Reported measurements

LiNbO3 by measurement -> piezoelectric coefficient d31 -0.8 pC/N
BaTiO3 (ceramic, perovskite, poled) by measurement -> piezoelectric coefficient d31 -78 pC/N
Pb0.85Ca0.07Sr0.08Ti0.92Fe0.08O3 (ceramic, poled at 6 kV/mm) by measurement -> piezoelectric coefficient d31 -10 pC/N
Ba0.98Pb0.02TiO3 (ceramic, poled) by measurement -> piezoelectric coefficient d31 -83.4 pC/N
BaTiO3 (ceramic, poled) by measurement -> piezoelectric coefficient d31 -58.5 pC/N
BaTiO3 (tetragonal 4mm) by measurement -> piezoelectric coefficient d31 -34.5 pC/N
BaTiO3 (ceramic) by measurement -> piezoelectric coefficient d31 -45 pC/N
Pb(In0.5Nb0.5)0.24(Mg0.3333Nb0.6667)0.49Ti0.27O3 (perovskite, 3m, single-domain, [111]-poled, 298 K) by measurement -> piezoelectric coefficient d31 -21 pC/N
BaTiO3 (tetragonal, [111]-poled multidomain, 50 um domains, along [111], 298 K) by measurement -> piezoelectric coefficient d31 -98.2 pC/N
BeO (hexagonal, 298 K) by measurement -> piezoelectric coefficient d31 -0.12 pC/N
BaTiO3 (ceramic, tetragonal perovskite, polarized ceramic, 298 K) by measurement -> piezoelectric coefficient d31 -56 pC/N
PbZr0.48Ti0.52O3 (film, magnitude only, sign not given; dc poled, morphotropic boundary composition) by measurement -> piezoelectric coefficient d31 67 pC/N
LiNbO3 by measurement -> piezoelectric coefficient d31 -0.85 pC/N
PbMg0.2233Nb0.4467Ti0.33O3 (poled along [001], 298 K) by measurement -> piezoelectric coefficient d31 -1330 pC/N
BaTiO3 (ceramic, poled, 298 K) by measurement -> piezoelectric coefficient d31 -78.5 pC/N
BaTiO3 (ceramic, poled, perpendicular to polarization) by measurement -> piezoelectric coefficient d31 -56 pC/N
PbTiO3 (tetragonal perovskite, single-domain, 298 K) by measurement -> piezoelectric coefficient d31 -26 pC/N
Pb0.6Ba0.4Nb2O6 (ceramic, poled, low signal, 298 K) by measurement -> piezoelectric coefficient d31 -90 pC/N
Ba3(B3O6)2 (β, 293 K) by measurement -> piezoelectric coefficient d31 -1.17 pC/N
LiH3(SeO3)2 by measurement -> piezoelectric coefficient d31 -18.4 pC/N
AlN by measurement -> piezoelectric coefficient d31 -1.5 pC/N
ZnO (hexagonal) by measurement -> piezoelectric coefficient d31 -5.1 pC/N
PbNb2O6 (ceramic, poled, ultrasonic frequency, 298 K) by measurement -> piezoelectric coefficient d31 -9 pC/N
BaTiO3 (ceramic, poled ceramic) by measurement -> piezoelectric coefficient d31 -76.7 pC/N
Pb(Zn0.33333Nb0.66667)0.92Ti0.08O3 (along [001], 298 K) by measurement -> piezoelectric coefficient d31 -1400 pC/N
PbZr0.5Ti0.5O3 (film, (001)-oriented film on substrate) by measurement -> piezoelectric coefficient d31 -100 pC/N
Pb(Ti0.46Zr0.54)O3 (ceramic, perovskite, rhombohedral, poled) by measurement -> piezoelectric coefficient d31 -60 pC/N
Pb(Zr0.54Ti0.46)O3 (ceramic, perovskite, poled, 298 K) by measurement -> piezoelectric coefficient d31 -60.2 pC/N
BaTiO3 (ceramic, 343 K) by measurement -> piezoelectric coefficient d31 -55 pC/N
Pb0.85Ca0.15TiO3 (ceramic, poled at 6 kV/mm) by measurement -> piezoelectric coefficient d31 -14 pC/N
Pb0.70Ba0.30Nb2O6 (ceramic, poled ceramic) by measurement -> piezoelectric coefficient d31 -40 pC/N
PbZn0.3067Nb0.6133Ti0.08O3 ([111] oriented) by measurement -> piezoelectric coefficient d31 -20 pC/N